Measured properties

Experiments find that SnNbS2 (relative to BaSnO3, for Sn, 78 K) has an isomer shift of 3.13 mm/s.

Experiments find that KCeFe(CN)6 (relative to metallic iron, for Fe, 80 K) has an isomer shift of -0.072 mm/s.

Experiment gives NaFeGe2O6 (C2/c, powder, pyroxene, monoclinic C2/c, relative to alpha-Fe, for Fe, 300 K) an isomer shift of 0.4 mm/s.

Experiments find that CoAl0.1Fe1.9O4 (Fd-3m, spinel, relative to metallic iron, tetrahedral A site, for Fe, 298 K) has an isomer shift of 0.26 mm/s.

Experiments find that CuFe2O4 (cubic, against 310 stainless steel, A and B sites unresolved, for Fe) has an isomer shift of 0.4 mm/s.

Experiment gives Fe2O3 (against stainless steel source at room temperature, for Fe, 298 K) an isomer shift of 0.47 mm/s.

Experiments find that KAu(CN)4 (relative to 197Pt/Pt source, liquid helium temperature, for Au) has an isomer shift of 4.1 mm/s.

Experiments find that Fe2O3 (R-3c, powder, hematite, relative to alpha-Fe at room temperature; in milled and annealed mixture, for Fe, 298 K) has an isomer shift of 0.38 mm/s.

Experiments find that Sn (white, relative to grey Sn, for Sn) has an isomer shift of 0.55 mm/s.

Experiments find that Te3Cl2 (polycrystal, trigonal bipyramidal Te site, relative to Zn125mTe, for Te, 4.2 K) has an isomer shift of 0.6 mm/s.

Experiment gives Rb2SnI6 (relative to SnO2, for Sn) an isomer shift of 1.35 mm/s.

Experiment gives Fe0.50Cr0.50H0.99 (hcp, relative to alpha-Fe0.947Cr0.053, for Fe, 4.2 K) an isomer shift of 0.35 mm/s.

Experiments find that Cu0.8Ni0.2 (61Ni, relative to 15% Cr/Ni alloy, for Ni, 80 K) has an isomer shift of -0.1 mm/s.

Experiments find that Sn (β, relative to α-Sn, for Sn) has an isomer shift of 0.6 mm/s.

Experiment gives CsSnCl3 (relative to SnO2, for Sn, 77 K) an isomer shift of 3.4 mm/s.

Experiments find that KFeF3 (powder, relative to 57Co(Pd) source, for Fe, 4.2 K) has an isomer shift of 1.285 mm/s.